Measured properties

| formula | heat capacity [J/(mol K)], measured |
|---|---|
| Na2O2 (298 K) | 89 |
| Cu (mean over range, 273 to 373 K) | 25 |
| Zr | 27 |
| Pb3O4 (minium, 298 K) | 155 |
| Ce (298.15 K) | 26 |
| SbI3 | 96 |
| UO2F2 (international joules, 300 K) | 103 |
| C (Fd-3m, diamond, 298.15 K) | 6.1 |
| SiO2 (amorphous, fused quartz) | 40 |
| Cs2O (298 K) | 77 |
| FeS2 (pyrite, 298.15 K) | 62 |
| SiO2 (tridymite α) | 45 |